Reported measurements

Q: What linear thermal expansion coefficient has been measured for NpO2 (Fm-3m, fluorite, 298 to 1173 K)?
A: 11 10⁻⁶/K.